Experiment gives Cd (P63/mmc, hcp) a vacancy formation energy of 0.41 eV. Experiments find that Cr (bcc) has a vacancy formation energy of 2.1 eV. Experiment gives Si a vacancy formation energy of 3.6 eV. Experiments find that Ti48.5Al51.5 (P4/mmm, L1_0, effective formation enthalpy) has a vacancy formation energy of 1.4 eV. Experiments find that Ni75Al15Fe10 (disordered, above order-disorder transition at 880 K) has a vacancy formation energy of 1.5 eV. Experiment gives Al (fcc) a vacancy formation energy of 0.68 eV. Experiment gives Al (accepted value) a vacancy formation energy of 0.69 eV. Experiments find that Au (Fm-3m, fcc) has a vacancy formation energy of 0.87 eV. Experiment gives Nb (monovacancy formation enthalpy) a vacancy formation energy of 2.6 eV. Experiments find that Mo (monovacancy formation enthalpy) has a vacancy formation energy of 3 eV. Experiment gives Li (high end of differing experimental values) a vacancy formation energy of 0.48 eV. Experiment gives Fe75Si25 (Fm-3m, DO3, effective formation enthalpy) a vacancy formation energy of 0.8 eV. Experiment gives Au (Fm-3m, fcc, monovacancy, from mono- and divacancy analysis of self-diffusion) a vacancy formation energy of 0.97 eV. Experiment gives Pt (approximate value, for Pt) a vacancy formation energy of 1.5 eV. Experiment gives Rb (bcc) a vacancy formation energy of 0.31 eV. Experiments find that Cu3Au (disordered fcc, formation enthalpy, 750 to 1050 K) has a vacancy formation energy of 1.42 eV. Experiment gives Pt (monovacancy formation enthalpy) a vacancy formation energy of 1.51 eV. Experiments find that Cu (monovacancy formation enthalpy) has a vacancy formation energy of 1.31 eV. Experiments find that Ti3Al (α2, for Ti) has a vacancy formation energy of 1.55 eV. Experiment gives Au (single vacancy, from self-diffusion and thermal expansion data) a vacancy formation energy of 0.87 eV. Experiment gives Zn a vacancy formation energy of 0.54 eV. Experiment gives La0.2Sr0.8Co0.2Fe0.8O3 (apparent enthalpy from Arrhenius plot of equilibrium vacancy concentration in air, for O) a vacancy formation energy of 0.3 eV. Experiment gives Fe (Im-3m, α, for Fe) a vacancy formation energy of 2 eV. Experiments find that Pt has a vacancy formation energy of 1.35 eV.